Measured properties

When Sc (heat of sublimation to atoms) is measured, the cohesive energy is 3.9 eV per atom.

When K is measured, the cohesive energy is 0.95 eV per atom.